Laboratory data

HoFeSi3 (for Ho) by measurement -> effective paramagnetic moment 9.05 μB
GdBe13 (fit above 19 K, for Gd) by measurement -> effective paramagnetic moment 7.82 μB
GdC2 (for Gd, 70 to 400 K) by measurement -> effective paramagnetic moment 7.59 μB
K2ReCl6 (for Re) by measurement -> effective paramagnetic moment 3.63 μB
K2Co(NCS)4(H2O)4 (for Co) by measurement -> effective paramagnetic moment 4.38 μB
TbMn6Sn6 (for Mn) by measurement -> effective paramagnetic moment 3.58 μB
NaCrS2 (R-3m, α-NaFeO2 type, from Curie-Weiss law, for Cr) by measurement -> effective paramagnetic moment 3.7 μB
PrAu2Si2 (for Pr) by measurement -> effective paramagnetic moment 3.58 μB